ZrSSe
Band-gap energy: 1.46 eV

lithium indium sulfide
Band-gap energy: 3.57 eV